Values from experiment

According to lab measurements, Sc(NO3)3(H2O)4 (at 589 nm, greatest principal value) has a refractive index of 1.568. According to lab measurements, CaHPO4 (P-1, at 589 nm, monetite, least principal value) has a refractive index of 1.586. According to lab measurements, Cs2Pu(NO3)6 (at 589 nm, middle principal value) has a refractive index of 1.621. According to lab measurements, SiC (P63mc, 4H) has a refractive index of 2.712. According to lab measurements, KAl2OH(PO4)2(H2O)2 (at 589 nm, greatest principal value) has a refractive index of 1.604. According to lab measurements, Na10Fe2Si8O24 (at 589 nm, hexagonal, along c) has a refractive index of 1.625. According to lab measurements, KNO3 (at 589 nm, greatest principal value) has a refractive index of 1.507. According to lab measurements, Na (at 488 nm) has a refractive index of 0.065. In the laboratory, Y2(SO4)3(H2O)8 (at 589 nm, monoclinic, greatest principal value) shows a refractive index of 1.576. According to lab measurements, SnO2 (P42/mnm, at 350 nm, rutile, approximate value, along c) has a refractive index of 2.18. In the laboratory, Ca12Al14O32(OH)2 (at 589 nm) shows a refractive index of 1.62. According to lab measurements, Pt(NH3)4Cl2(H2O) (at 589 nm, tetragonal, in the basal plane) has a refractive index of 1.672. In the laboratory, Ba2NaNb5O15 (at 532 nm, orthorhombic, greatest principal value, 303 K) shows a refractive index of 2.373. In the laboratory, AgI (at 589 nm, iodyrite (α), hexagonal, along c) shows a refractive index of 2.22. In the laboratory, TiO2 (P42/mnm, rutile, average over directions) shows a refractive index of 2.71. According to lab measurements, K2FeCl5(H2O) (at 589 nm, middle principal value) has a refractive index of 1.75. According to lab measurements, Ag (film, at 190 nm, evaporated) has a refractive index of 1.02. In the laboratory, Al(OH)3 (at 589 nm, I, middle principal value) shows a refractive index of 1.566. According to lab measurements, HfO2 (film, at 260 nm, polycrystalline film) has a refractive index of 2.298. According to lab measurements, Zn3(AsO4)2(H2O)2 (at 589 nm, warikahnite, middle principal value) has a refractive index of 1.753. According to lab measurements, NaPuF4 (middle principal value) has a refractive index of 1.552. According to lab measurements, KPb26Ag9Cu24Cl62(OH)48 (at 589 nm, boleite, along c) has a refractive index of 2.03. According to lab measurements, CaMgSiO4 (at 589 nm, monticellite, middle principal value) has a refractive index of 1.646. According to lab measurements, KAl(SO4)2(H2O)11 (at 589 nm, kalinite, middle principal value) has a refractive index of 1.452.